By experiment, one obtains for Ca3Mg(SiO4)2 (at 589 nm, merwinite, middle principal value) a refractive index of 1.714. Measurements on Na0.326K0.05Ca0.624Al1.624Si2.376O8 (at 589 nm, labradorite, natural sample, formula from mol% Ab-An-Or, middle principal value) yield a refractive index of 1.5665. Measurements on Gd3Sc2Ga3O12 (at 1060 nm) yield a refractive index of 1.943. Measurements on ZrSiO4 (at 589 nm, zircon, birefringent crystal, 293 K) yield a refractive index of 1.923. Measurements on Se (at 610 nm, in the basal plane) yield a refractive index of 3.2439. By experiment, one obtains for SiC (at 9800 nm, hexagonal, 298 K) a refractive index of 1.29. Measurements on Gd3Sc2Ga3O12 (garnet, Nd-doped) yield a refractive index of 1.94. By experiment, one obtains for CaAl2(SiO4)2 (at 589 nm, least principal value) a refractive index of 1.575. By experiment, one obtains for ZnO (at 589 nm, hexagonal) a refractive index of 2.01. By experiment, one obtains for HgGa2S4 (at 514.5 nm, in the basal plane, 298 K) a refractive index of 2.79. By experiment, one obtains for K2CO3 (at 589 nm, greatest principal value, 298 K) a refractive index of 1.541. Measurements on (ZrO2)0.668(Yb2O3)0.332 yield a refractive index of 2.17. Measurements on Ca6Si3O12(H2O)2 (at 589 nm, middle principal value) yield a refractive index of 1.65. Measurements on K2UO2(SO4)2(H2O)2 (at 580 nm, middle principal value, 298 K) yield a refractive index of 1.5266. Measurements on FeMg2O2(BO3) (Pbam, at 589 nm, ludwigite, middle principal value) yield a refractive index of 1.865. Measurements on YAlO3 (distorted perovskite, along c) yield a refractive index of 1.94. By experiment, one obtains for Pt(NH3)2(NO2)2Cl2 (isomer with NH3 trans to NH3, least principal value) a refractive index of 1.725. Measurements on KRh(NH3)2(NO2)4(H2O)0.5 (at 589 nm, triclinic, greatest principal value) yield a refractive index of 1.716. By experiment, one obtains for Al(OH)3 (at 589.6 nm, gibbsite, two principal indices equal) a refractive index of 1.577. By experiment, one obtains for K2Fe(SO4)2(H2O)6 (at 589 nm, least principal value) a refractive index of 1.4775. Measurements on Mg2SiO4 (at 589 nm, forsterite, middle principal value, 298 K) yield a refractive index of 1.651. Measurements on Si (nominal value for infrared window) yield a refractive index of 3.42. Measurements on CsBrO3 (at 589 nm, hexagonal, along c) yield a refractive index of 1.601. By experiment, one obtains for Mn5(SiO4)2(OH)2 (at 589 nm, alleghanyite, greatest principal value) a refractive index of 1.792.